[experimental] SnI4(S8)2 (orthorhombic): unit cell = c = 11.41 Å
[experimental] Rh0.98Mn1.04Sb0.98 (F-43m, C1b): unit cell = a = 6.14 Å
[experimental] Ca4Si3O9(OH)2 (foshagite): unit cell = a = 10.32 Å, b = 7.36 Å
[experimental] AlF3 (β, tetragonal): unit cell = c = 6.01 Å
[experimental] CoV2O4 (Fd-3m, polycrystal, spinel): unit cell = a = 8.4 Å
[experimental] Cu3.75Ba4Si2Te9 (orthorhombic): unit cell = a = 13.43 Å, b = 20.1 Å, c = 8.57 Å
[experimental] Sn2P2S6 (monoclinic, first modification): unit cell = a = 9.37 Å
[experimental] Mo2Zr (Fd-3m, MgCu2 type): unit cell = a = 7.53 Å
[experimental] Pu (powder, α, enriched to 99.9% 242Pu, 220 K): unit cell = a = 6.15 Å, b = 4.8 Å, c = 10.92 Å
[experimental] YbGaCuO4 (R-3m, (1,1)-type): unit cell = c = 24.16 Å
[experimental] H (α, hP2, 4.2 K): unit cell = a = 3.77 Å, c = 6.15 Å
[experimental] LiYb(WO4)2 (monoclinic, wolframite-related): unit cell = a = 9.89 Å, b = 5.77 Å, c = 4.98 Å
[experimental] NbFe2 (P63/mmc, MgZn2 type): unit cell = a = 4.83 Å
[experimental] Zn2(PO4)(OH) (tarbuttite): unit cell = a = 5.5 Å, b = 5.65 Å, c = 6.46 Å
[experimental] (VO)2P2O7 (powder, γ): unit cell = a = 9.57 Å, b = 7.73 Å, c = 16.57 Å
[experimental] TbH2 (fcc): unit cell = a = 5.25 Å
[experimental] Pr2ReC2 (powder): unit cell = a = 6.66 Å, b = 5.35 Å, c = 10.18 Å
[experimental] (Lu0.25Y0.75)3Al5O12 (lightly Pr-doped, nominal composition): unit cell = a = 11.99 Å
[experimental] Sr1.9Mg0.05Eu0.05Si5N8 (powder): unit cell = a = 5.7 Å, b = 6.79 Å, c = 9.31 Å
[experimental] Li3TaO4 (powder, pseudo-tetragonal cell): unit cell = a = 6.01 Å, c = 16.67 Å
[experimental] MgSiO3 (clinoenstatite): unit cell = b = 8.86 Å
[experimental] Bi4Ti3O12 (film, orthorhombic B2cb, layered perovskite (Aurivillius), sol-gel polycrystalline film): unit cell = a = 5.44 Å, b = 5.41 Å, c = 32.82 Å
[experimental] Na2(H2O)2Al2Si3O10 (natrolite): unit cell = a = 18.29 Å, b = 18.64 Å, c = 6.58 Å
[experimental] Ca2Sb (I4mm): unit cell = a = 4.69 Å, c = 16.39 Å
[experimental] MnSO4(H2O) (szmikite, synthetic): unit cell = a = 7.76 Å, b = 7.61 Å, c = 7.13 Å
[experimental] Sn (tetragonal, 298 K): unit cell = a = 5.83 Å, c = 3.18 Å
[experimental] YbFeB4 (YCrB4 type, 298 K): unit cell = a = 5.85 Å
[experimental] Cu5LuS4 (hexagonal): unit cell = a = 11.59 Å, c = 6.42 Å
[experimental] (NH4)3ZrF7 (Fm-3m, cubic): unit cell = a = 9.42 Å
[experimental] TbAl (DyAl type): unit cell = a = 5.83 Å, b = 11.37 Å, c = 5.62 Å
[experimental] Sr (Fm-3m, fcc, 293 K): unit cell = a = 6.08 Å
[experimental] Ni50Mn36Sn14 (martensite): unit cell = a = 8.62 Å, b = 5.7 Å, c = 4.36 Å